| formula | electronic permittivity, lab-measured |
|---|---|
| PbTe | 33 |
| GaAs (zincblende) | 11 |
| CuCl (ZnS structure) | 3.6 |
| KI (Fm-3m, NaCl type) | 2.7 |
| NaCl (290 K) | 2.3 |
| MgO (film, polycrystalline film, 85-95 nm, on Al) | 3 |
| BaSnO3 (melt-grown, 298 K) | 3.4 |
| ZnSe | 6.2 |
| GaSb (F-43m, zincblende, square of refractive index, 300 K) | 14 |
| In2Se3 (α, in the basal plane) | 9.5 |
| SiC (P63mc, 2H, in the basal plane) | 6.5 |